MgO (infrared Abbe number for 3-5 micron band) by measurement -> Abbe number 12